LaCl3 by measurement -> density 3.858 g/cm³